Reported measurements

Researchers measured Cs3Sb (Fd-3m, B32) and found that its unit cell is a = 9.148 Å.

When Na2Ti2Si2O9 (lorenzenite, natural crystal, possible trace La, Ce, Nd) is measured, the unit cell is a = 8.704 Å, b = 5.227 Å, c = 14.476 Å.

Researchers measured AlN (P63mc, wurtzite, 300 K) and found that its unit cell is c = 4.978 Å.

Researchers measured ZnO (P63mc, film, wurtzite, undoped end of Y-doping series, sol-gel film) and found that its unit cell is c = 5.205 Å.